compound & method & heat capacity [J/(mol K)] \\
\hline
Ag (fcc, 293 K) & experiment & 25.1 \\